Laboratory data

- Ce (δ, for Au, 999 to 1047 K): activation energy of diffusion (measured) 85.8 kJ/mol
- Fe0.233V0.767 (polycrystal, 75 wt% V, for V, 1233 to 1466 K): activation energy of diffusion (measured) 403 kJ/mol